[measured] AmN (Fm-3m, NaCl type (B1), for Am-N): bond length = 2.5 Å
[measured] CdSe (zincblende, for Cd-Se): bond length = 2.6 Å
[measured] RuSb2 (Pnnm, powder, marcasite, anion pair, for Sb-Sb): bond length = 2.9 Å
[measured] BaNiS2 (P4/nmm, tetragonal, four basal S of square pyramid, for Ni-S): bond length = 2.3 Å
[measured] Kr (fcc, for Kr-Kr): bond length = 4 Å
[measured] Mg(PO2Cl2)2(POCl3)2 (P-1, Mg-O(4), O of POCl3 group, for Mg-O): bond length = 2.1 Å
[measured] Rb2Pt(CN)4(FHF)0.4 (Pt-Pt spacing along chain, for Pt-Pt): bond length = 2.8 Å
[measured] Ca6(Si2O7)(SiO4)(OH)2 (dellaite, average over silicate tetrahedra, for Si-O): bond length = 1.6 Å
[measured] YBa2Cu3O7.3 (P4/mmm, ceramic, tetragonal, Cu(1)-O(1), shortest to fully occupied O site, for Cu-O, 298 K): bond length = 1.8 Å
[measured] K2AlF5 (Pbcn, K2AlF5-2, bridging F(5), for Al-F, 293 K): bond length = 1.9 Å
[measured] RbMnCl3(H2O)2 (Pcca, α, Cl(I) site, for Mn-Cl): bond length = 2.5 Å
[measured] Cu (at the melting point, for Cu-Cu, 1358 K): bond length = 2.6 Å
[measured] RuO2 (P42/mnm, rutile, mean over the octahedron, for Ru-O): bond length = 2 Å
[measured] BaY2CuO5 (Pnma, powder, shortest of several, for Ba-O): bond length = 2.6 Å
[measured] TiSe (P63/mmc, NiAs type, for Ti-Se): bond length = 2.6 Å
[measured] CoF2 (P42/mnm, rutile, the other two bonds, for Co-F): bond length = 2 Å
[measured] Ni40Nb60 (amorphous, for Nb-Nb): bond length = 3 Å
[measured] Er10(C2)2I18 (P21/c, shortest of several, shared octahedral edge, for Er-Er, 293 K): bond length = 3.2 Å
[measured] BaTiO3 (high-temperature phase, 12-coordinate Ba, for Ba-O): bond length = 2.8 Å
[measured] KH2AsO4 (hydrogen-bond donor-acceptor distance, for O-O): bond length = 2.5 Å
[measured] InAs (amorphous, formed by ion implantation, for In-As): bond length = 2.6 Å
[measured] SnS (orthorhombic, for Sn-S): bond length = 2.6 Å
[measured] CaBe2P2O8 (P21/c, hurlbutite, Ca-O1, for Ca-O): bond length = 2.5 Å
[measured] Tl (Im-3m, β, for Tl-Tl, 535 K): bond length = 3.4 Å